Reported measurements

Q: What unit cell has been measured for PdBr2 (monoclinic P2_1/c)?
A: a = 6.59 Å, b = 3.96 Å, c = 25.22 Å.

Q: What unit cell has been measured for LiCaFeF6 (P-31c, LiCaAlF6 type)?
A: a = 5.13 Å, c = 9.77 Å.

Q: What unit cell has been measured for ZrB2 (P6/mmm, C32, B-rich)?
A: a = 3.17 Å, c = 3.54 Å.

Q: What unit cell has been measured for CaTiO3 (E2_1 (perovskite type))?
A: a = 3.81 Å.

Task: give the experimental result for PbFe0.67W0.33O3 (perovskite, cubic or pseudocubic cell).
Answer: unit cell a = 3.98 Å

Task: give the experimental result for La0.75Sr0.25Co0.92Mn0.08O3 (R-3c, ceramic, rhombohedral perovskite, nominal composition, oxygen content 3-delta not determined).
Answer: unit cell a = 5.4 Å, c = 13.29 Å

Task: give the experimental result for KMnO4 (orthorhombic).
Answer: unit cell a = 7.41 Å, b = 9.09 Å, c = 5.72 Å

Task: give the experimental result for NaCaAlF6(H2O) (thomsenolite).
Answer: unit cell a = 5.58 Å, b = 5.51 Å, c = 16.13 Å